Si (approximate, 300 K) | measured | mean surface energy 1.4 J/m²
Nb (at melting point, in vacuum) | measured | mean surface energy 2.21 J/m²
MgO (powder, surface enthalpy, not free energy) | measured | mean surface energy 1.09 J/m²
Cr (in vacuum, 1823 K) | measured | mean surface energy 2.2 J/m²
Si3N4 (powder, clean powder, free of oxygen contamination) | measured | mean surface energy 1.8 J/m²
Al2O3 (powder, approximate, typical powder) | measured | mean surface energy 1 J/m²
Cu (solid/vapour, average over faces, 1320 K) | measured | mean surface energy 1.67 J/m²
CaCO3 (R-3c, calcite) | measured | mean surface energy 0.23 J/m²
Fe (solid-vapor surface) | measured | mean surface energy 1.95 J/m²
Al (approximate, 300 K) | measured | mean surface energy 1.1 J/m²
Ni0.78Cr0.22 (composition converted from 20 wt% Cr, 1333 K) | measured | mean surface energy 2.16 J/m²
Cu (solid-vapor) | measured | mean surface energy 1.7 J/m²
Al2O3 (polycrystal) | measured | mean surface energy 0.905 J/m²
Ag (at high temperature) | measured | mean surface energy 1.13 J/m²
FeOOH (akaganeite (β), surface enthalpy, unhydrated surface) | measured | mean surface energy 0.44 J/m²
Mo (at melting point, in vacuum) | measured | mean surface energy 2.63 J/m²
Ni (average over unspecified orientations, 1273 K) | measured | mean surface energy 2.3 J/m²
Fe (solid just below melting point, approximate) | measured | mean surface energy 1.8 J/m²
In (420 K) | measured | mean surface energy 0.674 J/m²
Ni (in argon, 1616 K) | measured | mean surface energy 1.82 J/m²
Ag (solid, in vacuo or inert atmosphere, 1023 K) | measured | mean surface energy 1.14 J/m²
W | measured | mean surface energy 3 J/m²
Au (experimental average, extrapolated to 0 K) | measured | mean surface energy 1.5 J/m²
H2O (ice) | measured | mean surface energy 0.106 J/m²